Reported measurements

When YbBr3 is measured, the melting point is 1227 K.

When Na2CO3(H2O)10 (incongruent, loses water) is measured, the melting point is 306.5 K.

When GeTe (congruent) is measured, the melting point is 998 K.

When Ba is measured, the melting point is 1001 K.